{"formula": "Pr (hexagonal ABAC, 293 K)", "source": "measured", "unit cell": "a = 3.67 Å, c = 11.828 Å"}